Laboratory data

- Si (intrinsic, lattice mobility, 300 K): hole mobility (measured) 450 cm²/(V s)
- Pb0.98Na0.02Te (1.2e+20 carriers per cm³, p-type, Hall, 298 K): hole mobility (measured) 95 cm²/(V s)
- Si (Fd-3m, diamond, lattice mobility, 298 K): hole mobility (measured) 500 cm²/(V s)
- ZnO (film, 4.5e+17 carriers per cm³, approximate, p-type, N-doped, MBE-grown, Hall): hole mobility (measured) 1 cm²/(V s)
- ZnGeP2 (1e+13 carriers per cm³, p-type): hole mobility (measured) 20 cm²/(V s)
- GaAs (high purity; Hall mobility divided by measured Hall factor, drift, 77 K): hole mobility (measured) 6000 cm²/(V s)
- GaAs (2.3e+16 carriers per cm³, p-type, neutron-transmutation doped, compensated, annealed 830 C, Hall, 298 K): hole mobility (measured) 360 cm²/(V s)
- PbTe (298 K): hole mobility (measured) 300 cm²/(V s)
- GaN (P63mc, wurtzite): hole mobility (measured) 15 cm²/(V s)
- C (Fd-3m, film, diamond, boron-doped homoepitaxial single-crystal CVD film, acceptor density 6e17 cm-3, Hall, 340 K): hole mobility (measured) 1200 cm²/(V s)
- GaAs (at doping of 1e16 cm-3, 298 K): hole mobility (measured) 320 cm²/(V s)
- C (Fd-3m, film, 2.4e+14 carriers per cm³, diamond, B-doped, highly oriented (100) film, 298 K): hole mobility (measured) 135 cm²/(V s)
- Si (Fd-3m, diamond, purest available material, drift, 300 K): hole mobility (measured) 505 cm²/(V s)
- Ge (p-type, Ga-doped, 297 K Hall coefficient 410 cm3/C, Hall, 77 K): hole mobility (measured) 7640 cm²/(V s)
- Ba0.03Sr0.97TiO3 (from Jonker-type combined analysis, 1273 K): hole mobility (measured) 0.1 cm²/(V s)
- Si (Fd-3m, diamond, approximate, 300 K): hole mobility (measured) 370 cm²/(V s)